{"formula": "Mg2C3 (hexagonal)", "source": "experimental", "density [g/cm³]": 2.2}
{"formula": "Ni2MnGa (cubic austenite, composition close to stoichiometric)", "source": "experimental", "density [g/cm³]": 8.1}
{"formula": "KAgSe (P4/nmm, PbFCl type, X-ray density)", "source": "experimental", "density [g/cm³]": 4.84}
{"formula": "TbN", "source": "experimental", "density [g/cm³]": 9.566}
{"formula": "Si (77 K)", "source": "experimental", "density [g/cm³]": 2.33}
{"formula": "CuFe2(SO4)4(H2O)6 (P21/c, ransomite)", "source": "experimental", "density [g/cm³]": 2.632}
{"formula": "SrSO4 (Pnma, celestite, specific gravity of mineral)", "source": "experimental", "density [g/cm³]": 3.9}
{"formula": "Al2O3 (ceramic, 99.94% alumina)", "source": "experimental", "density [g/cm³]": 3.99}
{"formula": "KAlSi3O8 (I4/m, powder, hollandite)", "source": "experimental", "density [g/cm³]": 3.84}
{"formula": "(NH4)2HPO4 (monoclinic)", "source": "experimental", "density [g/cm³]": 1.619}
{"formula": "FeSO4(H2O)5 (siderotilate)", "source": "experimental", "density [g/cm³]": 2.2}
{"formula": "Sn (tetragonal, natural mineral)", "source": "experimental", "density [g/cm³]": 7.18}
{"formula": "CaMn2Al2BSi4O15(OH) (P-1, tinzenite, X-ray density from cell)", "source": "experimental", "density [g/cm³]": 3.45}
{"formula": "CdS (P63mc, greenockite)", "source": "experimental", "density [g/cm³]": 4.819}
{"formula": "K3Pd(SO3)2HCl2 (Cmc21, orthorhombic)", "source": "experimental", "density [g/cm³]": 2.757}
{"formula": "NiAl1.008", "source": "experimental", "density [g/cm³]": 5.91}
{"formula": "Pb6Sb6S14(S3) (moeloite, orthorhombic, calculated from X-ray cell)", "source": "experimental", "density [g/cm³]": 5.86}
{"formula": "FePO4(H2O)2 (strengite)", "source": "experimental", "density [g/cm³]": 2.84}
{"formula": "CdCrO4", "source": "experimental", "density [g/cm³]": 4.5}
{"formula": "Sr(Ga0.5Nb0.5)O3 (perovskite-type)", "source": "experimental", "density [g/cm³]": 5.861}
{"formula": "AsS (realgar, specific gravity of mineral)", "source": "experimental", "density [g/cm³]": 3.48}
{"formula": "Mn", "source": "experimental", "density [g/cm³]": 7.43}
{"formula": "Na2TiSi4O11 (narsarsukite)", "source": "experimental", "density [g/cm³]": 2.75}
{"formula": "N2 (solid, 20 K)", "source": "experimental", "density [g/cm³]": 1.03}